Experimental results

KTaO3 (Pm-3m, perovskite, 298 K) | measured | Grüneisen parameter 1.3
KCl (298 K) | measured | Grüneisen parameter 1.5
Zn | measured | Grüneisen parameter 2.1
KBr | measured | Grüneisen parameter 1.4
Cr (heat capacity taken from Debye model, 298 K) | measured | Grüneisen parameter 0.9
Al (373 K) | measured | Grüneisen parameter 2.4
Nb | measured | Grüneisen parameter 1.7
Mg (hexagonal, 298 K) | measured | Grüneisen parameter 1.5
KCl (from measured expansion and compressibility, Cv taken as 3R) | measured | Grüneisen parameter 1.5
Al (Fm-3m, fcc) | measured | Grüneisen parameter 2.2
Fe2SiO4 (Fd-3m, spinel, thermal gamma from thermochemical data) | measured | Grüneisen parameter 1.3
Mo (293 K) | measured | Grüneisen parameter 1.6
Cu (ambient conditions) | measured | Grüneisen parameter 2
SiO2 (α, hexagonal, high-temperature value) | measured | Grüneisen parameter 0.7
Tl (hexagonal) | measured | Grüneisen parameter 2.4
Xe (fcc) | measured | Grüneisen parameter 2.6
Mg2SiO4 (1700 K) | measured | Grüneisen parameter 1.1